compound, source, Néel temperature [K]
"Ba0.5Sr1.5Zn2Fe12O22 (Y-type hexaferrite, onset of spiral spin order, approximate)", measured, 326
"CaFe2As2 (Fe sublattice ordering, undoped parent)", measured, 173
KMn0.724Ni0.276F3, measured, 124
"Ni2SiO4 (Pnma, olivine)", measured, 29.2
ErCl3(H2O)6, measured, 0.356
Au3Mn (atomically ordered), measured, 145
"O2 (C2/m, α, coincides with α-β structural transition)", measured, 23.9
Cr2O5, measured, 100
"Fe (γ (fcc), approximate)", measured, 80
"FeCO3 (R-3c, calcite type, approximate; natural crystal, 7 wt% impurities)", measured, 38
Co3B2O6, measured, 37
"Sm1.85Ce0.15CuO4 (T' structure, Sm moment ordering, approximate, in superconducting state)", measured, 4.9
DyAlO3 (orthorhombic perovskite), measured, 3.48
"Sr2IrO4 (I41/acd, polycrystal, canted antiferromagnet, onset of weak ferromagnetism in 10 kOe, approximate)", measured, 225
(CuCl)LaTa2O7, measured, 7
BaFe2O4, measured, 880
Ni3B7O13I, measured, 120
"CeAs (Fm-3m, NaCl type)", measured, 7
BaVS3, measured, 30
HoNi2Ge2, measured, 6
DyPtSn (Fe2P type), measured, 8
"La2NiO4.133 (stripe-ordered, hole-doped by excess oxygen)", measured, 110
"O2 (α, coincides with β to α transition on cooling)", measured, 23.9
Cr0.991Ru0.009, measured, 496
"NiO (Fm-3m, NaCl-type, approximate)", measured, 522
TlFeS2 (monoclinic), measured, 190
Tm, measured, 57.2
Cu2FeSnS4 (stannite), measured, 7
"Sr2FeO4 (I4/mmm, K2NiF4 type)", measured, 60
"BiFeO3 (R3c, R3c perovskite, approximate)", measured, 640
"Ce0.8(La0.76Y0.24)0.2Sb (Fm-3m, rocksalt)", measured, 6.3
"MnF2 (tetragonal, rutile-related)", measured, 67